Laboratory data

composition, source, unit cell
"Cu2CdGeSe4 (I-42m, stannite, 300 K)", measured, c = 10.988 Å
"Rb2WO4 (Na2SO4(I) type, high-temperature hexagonal phase)", measured, "a = 6.568 Å, c = 8.411 Å"
"(PbSe)1.14(NbSe2)3 (powder, monoclinic misfit layer, PbSe sublattice)", measured, "a = 5.986 Å, b = 6.011 Å, c = 25.087 Å"
Al2(PO4)(VO4)(H2O)8 (schoderite), measured, "a = 16.26 Å, b = 30.59 Å, c = 12.56 Å"
"TiAu4 (I4/m, D1a)", measured, "a = 6.46 Å, c = 3.975 Å"
CuCrS2 (approximate), measured, "a = 3.48 Å, c = 18.7 Å"
"Cu2FeSnS4 (cubic, 1073 K)", measured, a = 5.474 Å
"Cu1.79S (digenite (cubic, deformed fluorite), Cu-rich side, 298 K)", measured, a = 5.569 Å